- Mn0.49Ga0.51 (698 to 983 K): Curie-Weiss temperature (lab-measured) -487 K
- LaMn0.1Ni0.9O3: Curie-Weiss temperature (lab-measured) 155 K
- Mn3B2O6 (Pnnm, polycrystal, kotoite): Curie-Weiss temperature (lab-measured) -185 K
- CeP: Curie-Weiss temperature (lab-measured) 3.6 K
- V2F5: Curie-Weiss temperature (lab-measured) -78 K
- Ti7Fe4Ru18B8 (fit 200-300 K): Curie-Weiss temperature (lab-measured) 169 K
- UGeTe (I4/mmm, powder, UGeTe type, susceptibility deviates from Curie-Weiss law): Curie-Weiss temperature (lab-measured) 27 K
- CoO (MgO type): Curie-Weiss temperature (lab-measured) -330 K
- Ce3PtIn11 (P4/mmm, in the basal plane): Curie-Weiss temperature (lab-measured) -64 K
- HoAlO3 (powder, Curie-Weiss fit above 650 K): Curie-Weiss temperature (lab-measured) -109 K
- Ni: Curie-Weiss temperature (lab-measured) 678 K
- AmFe2 (Fd-3m, cubic Laves phase (MgCu2 type)): Curie-Weiss temperature (lab-measured) 630 K